{"formula": "CrO2 (tetragonal, 298 K)", "source": "measured", "density [g/cm³]": 4.89}
{"formula": "Pb7F12Cl2 (P-6)", "source": "measured", "density [g/cm³]": 8.19}
{"formula": "ZnAl2O4 (gahnite)", "source": "measured", "density [g/cm³]": 4.6}
{"formula": "LiGaO2", "source": "measured", "density [g/cm³]": 4.187}
{"formula": "Pm2O3 (cubic)", "source": "measured", "density [g/cm³]": 6.765}
{"formula": "MnS (Fm-3m, alabandite, at STP)", "source": "measured", "density [g/cm³]": 4.055}
{"formula": "La6B4N10 (monoclinic)", "source": "measured", "density [g/cm³]": 6.162}
{"formula": "KAlSi3O8 (orthoclase, 298 K)", "source": "measured", "density [g/cm³]": 2.57}
{"formula": "WS2 (hexagonal)", "source": "measured", "density [g/cm³]": 7.55}
{"formula": "HBO2 (P-43n, metaborite, cubic, calculated from X-ray cell)", "source": "measured", "density [g/cm³]": 2.489}
{"formula": "Gd2O3 (298 K)", "source": "measured", "density [g/cm³]": 7.4}
{"formula": "K3NaFeCl6 (R-3c, rinneite)", "source": "measured", "density [g/cm³]": 2.35}
{"formula": "WC (polycrystal, sintered, binder-free)", "source": "measured", "density [g/cm³]": 15.7}
{"formula": "Fe2O3 (R-3c, polycrystal, hematite (α), bulk density, natural)", "source": "measured", "density [g/cm³]": 5.26}
{"formula": "Cu9S5 (Fm-3m, digenite)", "source": "measured", "density [g/cm³]": 5.715}
{"formula": "BaPtBr6(H2O)10 (monoclinic)", "source": "measured", "density [g/cm³]": 3.71}
{"formula": "GaEr3S6 (Cmc21, orthorhombic)", "source": "measured", "density [g/cm³]": 5.83}
{"formula": "Ca5H2(AsO4)4(H2O)9 (guerinite, specific gravity of mineral)", "source": "measured", "density [g/cm³]": 2.68}
{"formula": "Be3Al2Si6O18 (beryl, 298 K)", "source": "measured", "density [g/cm³]": 2.698}
{"formula": "GdVO4 (I41/amd, zircon)", "source": "measured", "density [g/cm³]": 5.48}
{"formula": "CaSO4 (anhydrite, average for natural mineral samples)", "source": "measured", "density [g/cm³]": 2.93}
{"formula": "Cd (298 K)", "source": "measured", "density [g/cm³]": 8.69}
{"formula": "MoB (X-ray density from lattice constants)", "source": "measured", "density [g/cm³]": 8.77}
{"formula": "NaCl (Fm-3m, halite, specific gravity of mineral)", "source": "measured", "density [g/cm³]": 2.16}